Measured properties

[lab-measured] Be (mean up to 100 C): linear thermal expansion coefficient = 12.4 10⁻⁶/K
[lab-measured] V (1073 K): linear thermal expansion coefficient = 10.8 10⁻⁶/K
[lab-measured] Yb (fcc, 500 K): linear thermal expansion coefficient = 27.1 10⁻⁶/K
[lab-measured] Re (hcp): linear thermal expansion coefficient = 6.7 10⁻⁶/K
[lab-measured] U (α, along b, 298 to 923 K): linear thermal expansion coefficient = -9.31 10⁻⁶/K
[lab-measured] In: linear thermal expansion coefficient = 33 10⁻⁶/K
[lab-measured] YAlO3 (Nd-doped laser crystal, along b): linear thermal expansion coefficient = 11.7 10⁻⁶/K
[lab-measured] SiC (hexagonal): linear thermal expansion coefficient = 5.7 10⁻⁶/K
[lab-measured] Fe0.879Si0.121 (polycrystal, Fe-6.5 wt% Si, rapidly quenched, 423 K): linear thermal expansion coefficient = 11.6 10⁻⁶/K
[lab-measured] Al2O3 (ceramic, 99.5% purity): linear thermal expansion coefficient = 6.5 10⁻⁶/K
[lab-measured] C (Fd-3m, diamond, natural): linear thermal expansion coefficient = 1.1 10⁻⁶/K
[lab-measured] AlN (P63mc, ceramic, wurtzite, hot-pressed, 300 to 873 K): linear thermal expansion coefficient = 4.84 10⁻⁶/K
[lab-measured] Al (Fm-3m, fcc (A1), 273 to 373 K): linear thermal expansion coefficient = 23.86 10⁻⁶/K
[lab-measured] SiO2 (α-quartz, in the basal plane): linear thermal expansion coefficient = 12 10⁻⁶/K
[lab-measured] MgO (Fm-3m, rock salt): linear thermal expansion coefficient = 10.5 10⁻⁶/K
[lab-measured] C (graphite, pyrolytic, in the basal plane): linear thermal expansion coefficient = -1 10⁻⁶/K